Measured properties

| composition | unit cell, experimental |
|---|---|
| GaOOH (powder, α (goethite type)) | a = 4.58 Å, b = 9.8 Å, c = 2.97 Å |
| Si3N4 (P31c, nierite (α)) | a = 7.74 Å, c = 5.61 Å |
| Y3Co0.60Fe3.80Si0.60O12 (Ia-3d, garnet) | a = 12.333 Å |
| Rb5H(ON(SO3)2)2(H2O)3 (triclinic cell) | a = 9.357 Å, b = 11.109 Å, c = 11.206 Å |
| Nd3Co10Ni3B2 (P6/mmm, 298 K) | a = 5.063 Å, c = 10.85 Å |
| Bi2PdO4 (P4/ncc, tetragonal, Bi2CuO4 type) | a = 8.614 Å |
| Zn4(PO4)2(OH)2(H2O)3 (spencerite) | a = 10.448 Å, b = 5.282 Å, c = 11.208 Å |
| Dy(Ti0.5Mo0.5)O4 (I41/a, scheelite) | a = 5.108 Å, c = 11.169 Å |
| MnHg (β, tetragonal) | a = 3.298 Å |
| Au2.89Ag0.29Hg1.99 (P63/mmc, weishanite) | a = 2.926 Å, c = 4.818 Å |
| Mg2Pb (Fm-3m, fluorite type (C1)) | a = 6.82 Å |
| Cu2ZnGeS4 (tetragonal) | c = 10.521 Å |